In the laboratory, HfO2 (indirect) shows a band gap of 5.7 eV.
According to lab measurements, AlAs (indirect) has a band gap of 2.1 eV.
According to lab measurements, InAs (direct, n = 1e17 to 4e17 cm-3, optical absorption and luminescence, 77 K) has a band gap of 0.4 eV.
According to lab measurements, GaP (lightly doped, 300 K) has a band gap of 2.3 eV.